Reported measurements

formula	formation enthalpy (lab-measured) [kcal/mol]
KClO3	-94
Ca(NO3)2(H2O)2 (298 K)	-368
Tl(OH)3 (298 K)	-156
ThCl4(H2O)4 (298 K)	-588
FePO4(H2O)2 (298 K)	-451
PtS2 (CdI2 type, 298 K)	-27
KCNO (cyanate, 298 K)	-98
La2S3 (298 K)	-296
Zn(OH)2 (II, unstable form, 298 K)	-153
ZnS	-46
Rb2Si4O9 (298 K)	-981
LaN (Fm-3m, NaCl type)	-72
NH4BrO3 (solid, 298 K)	-49
SiO2	-217
UO2(OH)2	-367
TaSi2 (298 K)	-28
Al2O3(H2O)3 (298 K)	-618
Na2S (298 K)	-92
PbTeO3(H2O)0.667 (amorphous, 298 K)	-186
USb2 (P4/nmm, Cu2Sb type, 298 K)	-42
AgP3 (298 K)	-16
TiF3 (298 K)	-343
NaIO2F2 (298 K)	-202
NaBO2 (polycrystal, 298 K)	-234